Reported measurements

## NaBr (Fm-3m, polycrystal, NaCl structure, Voigt-Reuss-Hill average of single-crystal constants, 298 K)
Experimental results
Poisson's ratio: 0.26

## Rh (fcc, 293 K)
Experimental results
Poisson's ratio: 0.26

## Ni
Experimental results
Poisson's ratio: 0.29

## Si (n-type, stress along [100], along [100], 298 K)
Experimental results
Poisson's ratio: 0.28